{"formula": "GaN (E1 LO)", "source": "measured", "highest zone-centre phonon [cm⁻¹]": 741}
{"formula": "S (polycrystal, orthorhombic (rhombic), Raman-active Ag internal mode, 300 K)", "source": "measured", "highest zone-centre phonon [cm⁻¹]": 473}
{"formula": "SnO2 (P42/mnm, rutile, B2g, Raman)", "source": "measured", "highest zone-centre phonon [cm⁻¹]": 776}
{"formula": "CsN3 (I4/mcm, azide antisymmetric stretch (nu3), infrared active)", "source": "measured", "highest zone-centre phonon [cm⁻¹]": 2022}
{"formula": "Zr92.5Sc14Y1O207.5 (t' (tetragonal), highest Raman-active mode)", "source": "measured", "highest zone-centre phonon [cm⁻¹]": 639}
{"formula": "EuB6 (Pm-3m, powder, A1g mode)", "source": "measured", "highest zone-centre phonon [cm⁻¹]": 1238}
{"formula": "GdB6 (Pm-3m, A1g mode)", "source": "measured", "highest zone-centre phonon [cm⁻¹]": 1279}
{"formula": "PbWO4 (I41/a, scheelite, Raman, Ag mode)", "source": "measured", "highest zone-centre phonon [cm⁻¹]": 905}
{"formula": "BaTiO3 (P4mm, ceramic, tetragonal perovskite, A1(LO), E(LO) band)", "source": "measured", "highest zone-centre phonon [cm⁻¹]": 717}
{"formula": "CdSiP2 (I-42d, chalcopyrite, LO, Gamma5 symmetry, 298 K)", "source": "measured", "highest zone-centre phonon [cm⁻¹]": 512}
{"formula": "KTaO3 (Pm-3m, cubic perovskite, 295 K)", "source": "measured", "highest zone-centre phonon [cm⁻¹]": 838}
{"formula": "Nb2O5 (H, 298 K)", "source": "measured", "highest zone-centre phonon [cm⁻¹]": 995}